| Compound | Band gap (eV) |
|---|---|
| Ba2InSbSe5 | 1.92 |
| KH3(SeO3)2 | 4.88 |
| CuSbSe2 | 1.1 |
| Mo4Ru2Se8 | 1.3 |